Reported measurements

By experiment, one obtains for Al (at 10640 nm, polished surface, 298 K) a reflectance of 98.6 %. Measurements on CuFe2S3 (at 370 nm, cubanite, unpolarised, mean of measurements on natural mineral) yield a reflectance of 16.7 %. Measurements on FeTiO3 (R-3, ilmenite, green light, mean over orientations) yield a reflectance of 18 %. By experiment, one obtains for NiS (R3m, at 546 nm, millerite, in the basal plane) a reflectance of 50 %.